Laboratory data

In the laboratory, BaFI (P4/nmm, E0_1 type) shows a unit cell of a = 4.66 Å, c = 7.95 Å.
In the laboratory, KB5O8 (α) shows a unit cell of a = 8.383 Å.
According to lab measurements, KAl3Si3O11 (powder, dehydroxylated muscovite, natural muscovite heated to 650 °C) has a unit cell of a = 5.197 Å.
According to lab measurements, Sm (P63/mmc, β (hcp), 723 K) has a unit cell of a = 3.663 Å, c = 5.845 Å.
According to lab measurements, CsH3P2O7(H2O) has a unit cell of a = 8.142 Å, b = 6.883 Å, c = 7.765 Å.
In the laboratory, H2 (P63/mmc, Mg type (hcp), 4.2 K) shows a unit cell of a = 3.771 Å, c = 6.156 Å.
In the laboratory, Pt2MnAl (Fm-3m, L2_1, some L1_0 phase present) shows a unit cell of a = 6.24 Å.
According to lab measurements, NbOCl2 (monoclinic) has a unit cell of a = 12.79 Å, b = 3.93 Å, c = 6.7 Å.